Measured properties

- NH4NO3 (Pm-3m, I, CsCl type, cubic form stable 125-169 C): unit cell (measured) a = 4.4 Å
- MoBe22 (Fd-3m, ReBe22 type): unit cell (measured) a = 11.64 Å
- Na3Li3Fe2F12 (Ia-3d, powder, garnet): unit cell (measured) a = 12.393 Å
- Pd2Tl (C23): unit cell (measured) a = 5.719 Å, b = 4.228 Å, c = 8.363 Å
- MnS (α): unit cell (measured) a = 5.226 Å
- MoF6 (powder, cubic, high-temperature form): unit cell (measured) a = 6.23 Å
- Na2GeO3 (orthorhombic): unit cell (measured) a = 6.218 Å, b = 10.88 Å, c = 4.926 Å
- LiTb9(SiO4)6O2 (P63/m, powder, apatite): unit cell (measured) a = 9.381 Å, c = 6.803 Å
- Yb14Hg51 (Gd14Ag51 type): unit cell (measured) a = 13.41 Å
- NH4MnF4 (tetragonal, 298 K): unit cell (measured) a = 7.752 Å, c = 6.153 Å
- Ni2MnSn (Fm-3m, L2_1 (Heusler)): unit cell (measured) a = 6.048 Å
- Ti5O9 (triclinic, 298 K): unit cell (measured) c = 8.865 Å
- TiCu3 (β′): unit cell (measured) a = 2.59 Å, b = 4.53 Å, c = 4.35 Å
- PbCd0.25Mn0.25Ta0.5O3 (pyrochlore type, pseudocubic): unit cell (measured) a = 10.55 Å
- Ti2O3 (R-3c, α-Al2O3 type): unit cell (measured) a = 5.15 Å, c = 13.61 Å
- Mg3Pr (probably Fe3Al type (D0_3), originally reported as B32 structure): unit cell (measured) a = 7.43 Å
- K2Pt(OH)6 (S1_2): unit cell (measured) a = 6.41 Å, c = 12.85 Å
- TiOCl (bulk): unit cell (measured) a = 3.786 Å, b = 3.361 Å, c = 8.045 Å
- SrFeO2.86 (perovskite): unit cell (measured) a = 3.859 Å
- U2O5 (orthorhombic): unit cell (measured) a = 8.29 Å, b = 31.71 Å, c = 6.73 Å
- NbFe2 (P63/mmc, MgZn2 type (C14)): unit cell (measured) a = 4.838 Å, c = 7.889 Å
- Tb (α′, below -53 C): unit cell (measured) a = 3.605 Å, b = 6.244 Å, c = 5.706 Å
- Cu0.72Y5.28Pb2.72S11 (orthorhombic): unit cell (measured) a = 3.942 Å, b = 13.007 Å
- GaIn2AsSe3 (powder, cubic): unit cell (measured) a = 5.744 Å